Laboratory data

| compound | superconducting temperature [K], measured |
|---|---|
| RuSr1.5Ca0.5PbCu2O8 (polycrystal, RuPb-1212, zero resistance, oxygen-deficient O8-δ, annealed at 890 °C) | 20 |
| YBa2Cu3O7 (approximate, coated tape) | 92 |
| NbTi (alloy) | 10 |
| Nb3Au (Pm-3n, A15) | 10 |